{"formula": "GaAs (film, 2.6e+14 carriers per cm³, n-type vapour phase epitaxial, carriers given as N_D-N_A, Hall, 78 K)", "source": "experimental", "electron mobility [cm²/(V s)]": 98000}
{"formula": "Bi2Te3 (298 K)", "source": "experimental", "electron mobility [cm²/(V s)]": 800}
{"formula": "GaN (1.3e+16 carriers per cm³, dislocation density 2.3e5 cm-2)", "source": "experimental", "electron mobility [cm²/(V s)]": 1160}
{"formula": "Ag2S (α, n-type, 365 K)", "source": "experimental", "electron mobility [cm²/(V s)]": 63.5}